Values from experiment

When ZrO2 (3d3/2, for Zr) is measured, the core-level binding energy is 184 eV. When Fe2O3 (1s, C 1s set at 284.9 eV, for O) is measured, the core-level binding energy is 529.9 eV. When MgSO4(H2O)7 (1s, for Mg) is measured, the core-level binding energy is 1305.2 eV. When TiO2 (P42/mnm, rutile, 2p3/2, for Ti) is measured, the core-level binding energy is 458.8 eV. Researchers measured (ZrO2)92(Y2O3)7.8(Tb4O7)0.2 (Fm-3m, cubic (c-ZrO2), 1s, lower-energy of two peaks, before annealing, for O) and found that its core-level binding energy is 530.2 eV. When HfO2 (film, 1s, lattice oxygen (O-Hf) component, 500 sccm oxygen flow, for O) is measured, the core-level binding energy is 530.28 eV. When Se76Te20Sb4 (3d3/2, approximate, for Se) is measured, the core-level binding energy is 55.8 eV. Researchers measured Cu3BiS3 (wittichenite, 2s, after surface cleaning, for S) and found that its core-level binding energy is 225.84 eV. When Sm2O3 (4p1/2, for Sm) is measured, the core-level binding energy is 268 eV. When ZnSe (film, Se 3d, for Se) is measured, the core-level binding energy is 54.2 eV. When Pd (film, 3d5/2, bulk component, Ag overlayer, mean over anneals, for Pd) is measured, the core-level binding energy is 335.55 eV. Researchers measured Ga2O3 (3d5/2, C 1s set at 284.9 eV, for Ga) and found that its core-level binding energy is 20.2 eV. When B (1s, for B) is measured, the core-level binding energy is 187.2 eV. When BaSO4 (5p, for Ba) is measured, the core-level binding energy is 15 eV. Researchers measured Li2Si2O5 (polycrystal, O 1s, non-bridging oxygen, glass ceramic crystallized at 1 atm, for O) and found that its core-level binding energy is 530.4 eV. When In (3p3/2, for In) is measured, the core-level binding energy is 665.1 eV.